Laboratory data

AlSb | experimental | heat of fusion 82 kJ/mol
H3PO4 | experimental | heat of fusion 13 kJ/mol